Values from experiment

compound	standard entropy (lab-measured) [J/(mol K)]
CaCO3 (298 K)	92
FeBr2 (P-3m1, C6 type, 298 K)	134